Measured properties

Researchers measured Er (hexagonal, 298 K) and found that its elastic constant C44 is 27.4 GPa.
When Be (hexagonal, 150 K) is measured, the elastic constant C44 is 165.8 GPa.
Researchers measured U (alpha, 293 K) and found that its elastic constant C44 is 124.79 GPa.
Researchers measured K (Im-3m, bcc, adiabatic, 80 K) and found that its elastic constant C44 is 2.6 GPa.
Researchers measured AgGaS2 (I-42d, chalcopyrite) and found that its elastic constant C44 is 24.1 GPa.
When LaNi5 (hexagonal) is measured, the elastic constant C44 is 59.9 GPa.
Researchers measured Cu and found that its elastic constant C44 is 73.46 GPa.
When Zn (P63/mmc, hcp, 500 K) is measured, the elastic constant C44 is 32.61 GPa.
When LiNbO3 (R3c) is measured, the elastic constant C44 is 59.5 GPa.
When CoSO4(H2O)7 (monoclinic, 298 K) is measured, the elastic constant C44 is 6 GPa.
When SrF2 is measured, the elastic constant C44 is 31.8 GPa.
Researchers measured Sc (hcp, 298 K) and found that its elastic constant C44 is 27.7 GPa.
Researchers measured Al (Fm-3m, fcc, extrapolated to 0 K, 0 K) and found that its elastic constant C44 is 31.6 GPa.
When Fe (cubic, adiabatic, 298 K) is measured, the elastic constant C44 is 118 GPa.
Researchers measured SrF2 (adiabatic, 298 K) and found that its elastic constant C44 is 31.9 GPa.
When EuF2 is measured, the elastic constant C44 is 29.91 GPa.